Laboratory data

compound, source, spin-orbit splitting of the valence band [eV]
"ZnSiAs2 (I-42d, chalcopyrite, 300 K)", lab-measured, 0.28
GaAs, lab-measured, 0.35
CdS, lab-measured, 0.062
GaAs (p-type), lab-measured, 0.33
"AlSb (F-43m, zincblende, 0 K)", lab-measured, 0.645
"ZnSnP2 (I-42d, chalcopyrite, from observed transition splittings, crystal field separated)", lab-measured, 0.09
"GaSb (F-43m, zincblende, low temperature)", lab-measured, 0.752
ZnSiAs2 (300 K), lab-measured, 0.28
Cd0.6Hg0.4Te (same value reported for Cd fraction 0.55 to 0.7), lab-measured, 0.8
"CuInSe2 (I-42d, chalcopyrite, from measured transition energies via quasicubic model, 300 K)", lab-measured, 0.23
"GaSb (zincblende, 300 K)", lab-measured, 0.8
Si, lab-measured, 0.04
"GaP (1e+17 carriers per cm³, 300 K)", lab-measured, 0.09
"Cu2O (cubic, absolute value; inverted order, Γ7+ above Γ8+)", lab-measured, 0.13
ZnSe (300 K), lab-measured, 0.45
"GaAs (zincblende, 300 K)", lab-measured, 0.34
CdS (77 K), lab-measured, 0.062
"AgGaTe2 (I-42d, chalcopyrite, from observed A, B, C transitions via quasi-cubic model, 77 K)", lab-measured, 0.84
Si, lab-measured, 0.0441
ZnGeAs2 (300 K), lab-measured, 0.31
"ZnS (hexagonal, 77 K)", lab-measured, 0.086
"CdSe (hexagonal, 298 K)", lab-measured, 0.416
CdTe, lab-measured, 0.92
ZnTe (zincblende), lab-measured, 0.91